## Al (polycrystal, 294 to 533 K)
Lab-measured results
linear thermal expansion coefficient: 25 10⁻⁶/K

## BaBiB11O19 (polycrystal, crystallised from stoichiometric glass, 293 to 573 K)
Lab-measured results
linear thermal expansion coefficient: 5 10⁻⁶/K

## Au (183 K)
Lab-measured results
linear thermal expansion coefficient: 13 10⁻⁶/K

## Cu (mean over 0 to 100 °C, 273.15 to 373.15 K)
Lab-measured results
linear thermal expansion coefficient: 16 10⁻⁶/K

## Si3N4 (γ, 300 K)
Lab-measured results
linear thermal expansion coefficient: 3 10⁻⁶/K

## Pd (fcc, 293 to 373 K)
Lab-measured results
linear thermal expansion coefficient: 11 10⁻⁶/K

## Si3N4 (amorphous, film, CVD, 293 to 673 K)
Lab-measured results
linear thermal expansion coefficient: 1.6 10⁻⁶/K

## Al2O3 (R-3c, corundum)
Lab-measured results
linear thermal expansion coefficient: 7.3 10⁻⁶/K

## Cr2O3 (trigonal, 373 to 1273 K)
Lab-measured results
linear thermal expansion coefficient: 7.3 10⁻⁶/K

## MgAl2O4 (spinel)
Lab-measured results
linear thermal expansion coefficient: 7 10⁻⁶/K

## MgO (Fm-3m, rock salt, 273 K)
Lab-measured results
linear thermal expansion coefficient: 11 10⁻⁶/K

## NaAlSi3O8 (albite, along normal to (001), 298 K)
Lab-measured results
linear thermal expansion coefficient: 0.7 10⁻⁶/K

## Ti (polycrystal, alpha, commercial purity, 99.5% Ti, 298 to 366 K)
Lab-measured results
linear thermal expansion coefficient: 8.6 10⁻⁶/K

## MoB2 (along c, 573 to 1173 K)
Lab-measured results
linear thermal expansion coefficient: 10 10⁻⁶/K

## BaZr0.7Ce0.1Y0.2O3 (perovskite, oxygen-deficient (O3-delta), in air, 873 to 1173 K)
Lab-measured results
linear thermal expansion coefficient: 8.4 10⁻⁶/K

## Al2O3 (ceramic, 99.8% alumina, sintered, not fully dense, 298 to 773 K)
Lab-measured results
linear thermal expansion coefficient: 7.3 10⁻⁶/K

## GaN (P63mc, wurtzite, along c)
Lab-measured results
linear thermal expansion coefficient: 3.2 10⁻⁶/K

## Al(PO3)3 (amorphous)
Lab-measured results
linear thermal expansion coefficient: 5.7 10⁻⁶/K

## Al2TiO5 (along b)
Lab-measured results
linear thermal expansion coefficient: 19 10⁻⁶/K

## GeS2 (amorphous)
Lab-measured results
linear thermal expansion coefficient: 12 10⁻⁶/K

## Ni (293 to 573 K)
Lab-measured results
linear thermal expansion coefficient: 14 10⁻⁶/K

## HfO2 (monoclinic, 298 to 773 K)
Lab-measured results
linear thermal expansion coefficient: 5.5 10⁻⁶/K

## Mo (298 to 773 K)
Lab-measured results
linear thermal expansion coefficient: 5.7 10⁻⁶/K

## KIO4 (I41/a, powder, scheelite, in the basal plane, 353 K)
Lab-measured results
linear thermal expansion coefficient: 65 10⁻⁶/K